Reported measurements

Measurements on Be2C yield a density of 2.44 g/cm³.
Measurements on K2O (298 K) yield a density of 2.3 g/cm³.